Values from experiment

Q: What bond length has been measured for Tc (for Tc-Tc, 298 K)?
A: 2.71 Å.

Q: What bond length has been measured for GaN (for Ga-N)?
A: 1.94 Å.